Reported measurements

Sn (tetragonal, approximate, 497 K) | experimental | volume thermal expansion coefficient 84 10⁻⁶/K
KNO2 (mean over range, 78 to 195 K) | experimental | volume thermal expansion coefficient 140 10⁻⁶/K
Mg2SiO4 (1200 K) | experimental | volume thermal expansion coefficient 40.5 10⁻⁶/K
HfO2 (300 K) | experimental | volume thermal expansion coefficient 15.8 10⁻⁶/K
EuBa2Cu3O6.64 (powder, 182 to 293 K) | experimental | volume thermal expansion coefficient 27.9 10⁻⁶/K
OsO2 (P42/mnm, rutile, 298 K) | experimental | volume thermal expansion coefficient 4.2 10⁻⁶/K
Ho5Co6Sn18 (I41/acd, polycrystal, Tb5Rh6Sn18 type, 295 to 318 K) | experimental | volume thermal expansion coefficient 33.7 10⁻⁶/K
Na (from analytical expression for expansivity data, 370.2 K) | experimental | volume thermal expansion coefficient 231.75 10⁻⁶/K